{"formula": "Si ((100) face, uncoated silicon, shallow nanoindentation)", "source": "measured", "nanoindentation hardness [GPa]": 13.2}
{"formula": "Ti (polycrystal, foil, initial state)", "source": "measured", "nanoindentation hardness [GPa]": 3}
{"formula": "SiC (amorphous, film, approximate; sputter/laser-deposited film with SiC-like bonding, stoichiometry not exact, possibly nanocrystalline, 298 K)", "source": "measured", "nanoindentation hardness [GPa]": 15}
{"formula": "Al2O3 (R-3c, film, alpha, unmelted particles in thermally sprayed coating, 2500 uN load, 298 K)", "source": "measured", "nanoindentation hardness [GPa]": 20.3}